Measured properties

C (amorphous, amorphous carbon) was studied experimentally, and its Young's modulus equals 21.4 GPa.

Pd (annealed bulk metal, 298 K) was studied experimentally, and its Young's modulus equals 110 GPa.

SiC (873 K) was studied experimentally, and its Young's modulus equals 375.59 GPa.

Ag (drawn) was studied experimentally, and its Young's modulus equals 80.5 GPa.